[measured] Al (commercial-purity 1060 aluminium): resistivity = 2.7 μΩ cm
[measured] Co (α, ideal resistivity, impurity part subtracted, 273.15 K): resistivity = 5.2 μΩ cm